Experimental results

Researchers measured CdO (Fm-3m, rock salt, X-ray density, 300 K) and found that its density is 8.2 g/cm³.
When YB4 is measured, the density is 4.4 g/cm³.
When LiNO3 (trigonal, 298 K) is measured, the density is 2.4 g/cm³.
Researchers measured Y2S3 (monoclinic) and found that its density is 3.9 g/cm³.
Researchers measured TaSi2 (P6222, C40) and found that its density is 9.1 g/cm³.
When Al2O3 (ceramic, hot pressed) is measured, the density is 3.9 g/cm³.
Researchers measured Cu3N (cubic, calculated (X-ray) density) and found that its density is 6.1 g/cm³.
When H2SeO3 is measured, the density is 3 g/cm³.
When Sn2P2O7 (powder, amorphous powder) is measured, the density is 4 g/cm³.
Researchers measured Ba(Ho0.5Nb0.5)O3 (perovskite-type) and found that its density is 7 g/cm³.
Researchers measured V (bcc) and found that its density is 6 g/cm³.
When Se (hexagonal, 299 K) is measured, the density is 4.8 g/cm³.
Researchers measured Cu2BaSnSe4 (orthorhombic, calculated from X-ray cell) and found that its density is 5.6 g/cm³.
Researchers measured Cs2Hg6S7 (tetragonal, calculated from X-ray cell) and found that its density is 6.9 g/cm³.
When Ce0.8Sm0.2O1.9 (theoretical X-ray density) is measured, the density is 7.1 g/cm³.
When MgCl2 (hexagonal, 293 K) is measured, the density is 2.3 g/cm³.
When Pb (relative density) is measured, the density is 11 g/cm³.
Researchers measured EuF2 (Fm-3m, powder, CaF2 type, 303 K) and found that its density is 6.3 g/cm³.
Researchers measured NaAl3(PO4)2(OH)4 (brazilianite, specific gravity) and found that its density is 3 g/cm³.
When Mg (polycrystal, 99.98% Mg, heat treated) is measured, the density is 1.7 g/cm³.
When Al2O3 (whisker, 293 K) is measured, the density is 4 g/cm³.
When Tm is measured, the density is 9.3 g/cm³.
Researchers measured Bi (R-3m, arsenic structure) and found that its density is 9.8 g/cm³.
Researchers measured CdTe (cubic, 298 K) and found that its density is 5.9 g/cm³.
When Na8Al6Si6O24SO4 (nosean) is measured, the density is 2.3 g/cm³.
Researchers measured Al2O3 (ceramic, α, sintered, near theoretical density) and found that its density is 3.9 g/cm³.
Researchers measured Se (orthorhombic Se7) and found that its density is 4.6 g/cm³.
Researchers measured Gd2SiO5 (GSO scintillator) and found that its density is 6.7 g/cm³.
Researchers measured ZrO2 (tetragonal, theoretical (X-ray) density) and found that its density is 6.1 g/cm³.
Researchers measured UN2 (cubic, theoretical density) and found that its density is 12 g/cm³.
Researchers measured BaMoO3 (perovskite type) and found that its density is 7.1 g/cm³.
Researchers measured Np (β, 586 K) and found that its density is 19 g/cm³.